Reported measurements

Experiments find that TiC (ceramic, sample density 4.77 g/cm3, 19.3 wt% C, 787 K) has a resistivity of 77.6 μΩ cm. Experiments find that CaRh1.2Sn4.5 (phase I, primitive cubic, 300 K) has a resistivity of 110 μΩ cm. Experiments find that Sm (α-Sm, 293 K) has a resistivity of 88 μΩ cm. Experiment gives Sb (293 K) a resistivity of 40.1 μΩ cm. Experiments find that Mo has a resistivity of 4.7 μΩ cm. Experiments find that Ir (273 K) has a resistivity of 4.7 μΩ cm. Experiment gives Mo (Im-3m, bcc, 300 K) a resistivity of 5.49 μΩ cm. Experiment gives W (ideal, residual resistivity subtracted, 80 K) a resistivity of 0.6 μΩ cm. Experiment gives Tb (P63/mmc, α, in the basal plane, 298 K) a resistivity of 123.5 μΩ cm. Experiment gives Gd48Au52 (amorphous, film, 4.2 K) a resistivity of 102 μΩ cm. Experiments find that Pb (Fm-3m, fcc, 293 K) has a resistivity of 20 μΩ cm. Experiment gives Zn (printed as conductivity, 293 K) a resistivity of 5.88 μΩ cm. Experiments find that Mg80Cu20 (amorphous, metallic glass, at 4.2 K, 4.2 K) has a resistivity of 52 μΩ cm. Experiments find that Th (Fm-3m, fcc, 295 K) has a resistivity of 15.6 μΩ cm. Experiments find that TiSi2 (Cmcm, film, C49, metastable phase, approximate) has a resistivity of 60 μΩ cm. Experiments find that VN (Fm-3m, NaCl type) has a resistivity of 60 μΩ cm.